Na3PO4(H2O)12 by measurement -> melting point 69 °C